Q: What Vickers hardness has been measured for Ti (polycrystal, commercial purity, 950 ppm O, 500 g load)?
A: 147.8 kgf/mm².

Task: give the experimental result for Fe0.9799Rh0.0201 (300 K).
Answer: Vickers hardness 103 kgf/mm²

Q: What Vickers hardness has been measured for TiN (film, HV10, dense film sputtered at -60 V bias)?
A: 2370 kgf/mm².

Task: give the experimental result for WC (hexagonal, mean over orientations, strongly anisotropic).
Answer: Vickers hardness 1780 kgf/mm²

Task: give the experimental result for Al2Cu (HV10 load).
Answer: Vickers hardness 600 kgf/mm²

Task: give the experimental result for SiC (ceramic, pressureless sintered, 3.14 g/cm3).
Answer: Vickers hardness 2570 kgf/mm²

Q: What Vickers hardness has been measured for Ba8Cd4.7Ge40.3 (Pm-3n, clathrate-I)?
A: 486 kgf/mm².

Task: give the experimental result for TiC (film, wear-resistant coating).
Answer: Vickers hardness 3200 kgf/mm²

Task: give the experimental result for Mo0.812W0.188 (186 K).
Answer: Vickers hardness 325 kgf/mm²

Task: give the experimental result for Ir (annealed).
Answer: Vickers hardness 230 kgf/mm²

Q: What Vickers hardness has been measured for NbMoTaTi (Im-3m, polycrystal, bcc, laser cladding deposited)?
A: 397 kgf/mm².

Task: give the experimental result for Y3Ga5O12 (Ia-3d, (111) face, garnet, Nd-doped).
Answer: Vickers hardness 1500 kgf/mm²

Q: What Vickers hardness has been measured for Al2O3 (ceramic, 99.5% dense, 0.1 kg load)?
A: 1750 kgf/mm².

Q: What Vickers hardness has been measured for Ni3Sn4?
A: 540 kgf/mm².

Q: What Vickers hardness has been measured for CuCoFeNi (fcc)?
A: 157.3 kgf/mm².

Task: give the experimental result for Ba8Pt2.7Ge41.8 (Pm-3n, clathrate-I).
Answer: Vickers hardness 495 kgf/mm²